Experimental results

## SnMo6Se8 (R-3, Chevrel phase, rhombohedral)
Measured results
superconducting temperature: 4.8 K

## Mo48Ru32P20 (amorphous, liquid-quenched)
Measured results
superconducting temperature: 6.18 K

## SN (polymeric (SN)x, approximate, depends strongly on chain perfection and disorder)
Measured results
superconducting temperature: 0.26 K

## HgBa2Ca2Cu3O8 (Hg-1223, maximum for class)
Measured results
superconducting temperature: 133 K

## Hg (α, rhombohedral)
Measured results
superconducting temperature: 4.153 K

## TiO (Fm-3m, NaCl type)
Measured results
superconducting temperature: 0.68 K

## Mg0.66Al0.34B2 (AlB2 type)
Measured results
superconducting temperature: 13.5 K

## YBa2Cu3O6.41 (orthorhombic, midpoint of diamagnetic transition)
Measured results
superconducting temperature: 22 K

## YBa2Cu3O7 (orthorhombic 123)
Measured results
superconducting temperature: 92 K

## Nb3P (PTi3 type)
Measured results
superconducting temperature: 1.8 K

## Ti (film, ion-beam sputtered with Xe, 1-5 um thick, expanded lattice, 0.1-1% noble gas impurity)
Measured results
superconducting temperature: 2.52 K

## YBa2Cu3O6.7
Measured results
superconducting temperature: 62 K

## HfMoNbTiZr (bcc)
Measured results
superconducting temperature: 4.1 K

## Tl0.5Pb0.5CaSr2Cu2O7 (P4/mmm, maximum value)
Measured results
superconducting temperature: 90 K

## Y9Co7 (approximate value)
Measured results
superconducting temperature: 3 K

## HgBa2CaCu2O6 (zero pressure)
Measured results
superconducting temperature: 126 K

## (Mo0.6Ru0.4)80B20 (amorphous, melt-quenched metallic glass)
Measured results
superconducting temperature: 5.78 K

## YBa2Cu3O6.96 (polycrystal)
Measured results
superconducting temperature: 92 K

## Al (film, disordered film, residual resistivity 81.3 nohm m)
Measured results
superconducting temperature: 1.514 K

## Pb0.45Bi0.55 (amorphous)
Measured results
superconducting temperature: 7 K

## ErNi2B2C (11B-enriched, approximate)
Measured results
superconducting temperature: 8.6 K

## HgBa2Ca5Cu6O15
Measured results
superconducting temperature: 107 K

## Bi2Sr2CaCu2O8
Measured results
superconducting temperature: 87 K

## LuOs3B2 (P6/mmm, CeCo3B2 type)
Measured results
superconducting temperature: 4.7 K